Going from Ge₂Sb₂Te₅ to BaCuTeF, the band gap rises from 0.5 eV to 2.3 eV.